Reported measurements

RhAs3 (Im-3, skutterudite, shorter edge of rectangular anion ring, for As-As, 298 K) | experimental | bond length 2.47 Å
ZnIn2S4 (R3m, rhombohedral, In in tetrahedra, shorter distance, for In-S) | experimental | bond length 2.34 Å